Experimental results

- Rb2Pd3S4 (orthorhombic, K2Pd3S4 type): unit cell (measured) a = 10.715 Å, b = 26.623 Å, c = 6.114 Å
- NaAlSi3O8 (albite): unit cell (measured) a = 8.1 Å, b = 12.9 Å, c = 7.2 Å